formula & method & defect level above the valence band [meV] \\
\hline
SiC (R3m, 15R, acceptor, hexagonal site, for Al) & experiment & 221 \\
GaAs (acceptor on Ga site, ground state, for Be) & experiment & 30 \\
Si (for Al) & experiment & 68 \\
Si (A+ state of acceptor, binding of second hole (+/0), for Al) & experiment & 1.8 \\
GaAs (acceptor, Ga site, low concentration, for Cd) & experiment & 34.7 \\
GaP (acceptor, Ga site, low concentration, for Cd) & experiment & 102 \\
Si (donor-like, for CdFe complex) & experiment & 507 \\
GaAs (acceptor, 1S ground state, for Sn) & experiment & 171 \\
ZnO (film, wurtzite, acceptor, at N concentration 2e18 cm-3, for N) & experiment & 266 \\
GaP (acceptor, Ga site, low temperature, for Cd) & experiment & 102 \\
SiC (F-43m, 3C, acceptor, cubic site, for Ga) & experiment & 343 \\
GaN (P63mc, wurtzite, acceptor, approximate, for Be) & experiment & 200 \\
Ge (acceptor, for B) & experiment & 10.3 \\
CdTe (hole trap, Br-compensated semi-insulating, for Cd vacancy-Br on Te site complex) & experiment & 142 \\
InAs (acceptor, As site, for Sn) & experiment & 10 \\
SiC (P63mc, 4H, acceptor, for Al) & experiment & 180 \\
GaN (film, wurtzite, acceptor, approximate, taking donor energy as 32 meV, for Mg) & experiment & 255 \\
SiC (P63mc, 6H, acceptor, h site (Si site), for Al) & experiment & 239 \\
InSb (acceptor, Cu-, for Cu, 4.2 to 300 K) & experiment & 56 \\
SiC (P63mc, 6H, shallow acceptor, Si site, for B) & experiment & 350 \\
SiC (F-43m, 3C, shallow acceptor, for B) & experiment & 350 \\
InSb (acceptor, charge state unknown, for Cr, 14 to 140 K) & experiment & 70 \\
CdTe (acceptor, for Cu) & experiment & 146 \\
CdS (acceptor, deeper of two levels, for P) & experiment & 600 \\
Ge (acceptor, ionisation energy, for Ga) & experiment & 10.97 \\
Al0.3Ga0.7As (acceptor, LPE material, for Ge) & experiment & 67 \\
GaAs (acceptor, Ga site, optical binding energy, for Zn) & experiment & 30.7 \\
Hg0.78Cd0.22Te (7.2e+16 carriers per cm³, acceptor, p-type, for Sb) & experiment & 2 \\
GaAs (acceptor, for C) & experiment & 26.7 \\
CdTe (acceptor, A center, for Cd vacancy-I_Te complex) & experiment & 128 \\
Hg0.79Cd0.21Te (film, acceptor, from fit to Hall data, As 1e16 cm-3, compensated, for As) & experiment & 7 \\
SiC (R3m, 15R, acceptor, third cubic site, for Ga) & experiment & 305 \\